CaO is an insulator whose band gap is about 7.0 eV. ZnCaOS has a 3.7 eV band gap.